Laboratory data

When Nb (293 K) is measured, the shear modulus is 40 GPa.
When RbCdF3 is measured, the shear modulus is 25.7 GPa.
When Au (298 K) is measured, the shear modulus is 30 GPa.
When TiO2 (P42/mnm, rutile) is measured, the shear modulus is 90 GPa.